Experiment gives Li2O (298 K) a standard entropy of 37.89 J/(mol K).
Experiment gives ZrS2 (hexagonal, 298 K) a standard entropy of 78.2 J/(mol K).